Values from experiment

When KMn8O16 (I4/m, tetragonal cryptomelane, synthetic, ideal formula, 298 K) is measured, the unit cell is a = 9.87 Å, c = 2.87 Å. When Ni2Si (θ, B8, phase stable above 1200 C) is measured, the unit cell is a = 3.81 Å, c = 4.89 Å. When RbLuO2 (R-3m, α-NaFeO2 type) is measured, the unit cell is a = 3.4 Å, c = 19.15 Å. When CaCl2(H2O)2 is measured, the unit cell is a = 5.89 Å, b = 7.47 Å, c = 12.07 Å. When Ti0.5Al0.5N (Fm-3m, cubic) is measured, the unit cell is a = 4.19 Å. Researchers measured LaCoO3 (powder, rhombohedral perovskite, from nitrate gel, fired at 600 C) and found that its unit cell is a = 5.44 Å, c = 13.16 Å. Researchers measured KAl3Si3O10(OH)2 (muscovite) and found that its unit cell is a = 5.2 Å, b = 8.99 Å, c = 20.03 Å. When Y (Im-3m, β, bcc) is measured, the unit cell is a = 4.11 Å.